Measured properties

As measured, SnO2 (film, at 700 nm, approximate, undoped, hydrolysis-deposited) is found to have a refractive index of 2. As measured, Ca5(PO4)3OH (at 589 nm, in the basal plane) is found to have a refractive index of 1.7.